Reported measurements

Ge (Fd-3m, diamond, 293 K) | experimental | thermal conductivity 0.62 W/(cm K)